ScBr3 ($E_g$ = 3.5 eV) is a wide-gap material. Consider Re6S8Br2, which has a band gap of about 1.7 eV.